Values from experiment

- Zn3(PO4)2(H2O)4 (parahopeite, specific gravity): density (measured) 3.31 g/cm³
- K2SO4 (Pnma, arcanite, 298 K): density (measured) 2.661 g/cm³
- TaSi2 (hexagonal, theoretical density): density (measured) 9.14 g/cm³
- Mg3(BO3)2 (Pnnm, kotoite, measured specific gravity): density (measured) 3.1 g/cm³
- SiO2 (β1-tridymite (middle tridymite)): density (measured) 2.3 g/cm³
- Al4Si4O10(OH)8 (powder, kaolinite, natural kaolin filler): density (measured) 2.6 g/cm³
- Rb (Im-3m, bcc, 77 K): density (measured) 1.607 g/cm³
- NaCl (solid at melting point, 1073 K): density (measured) 2 g/cm³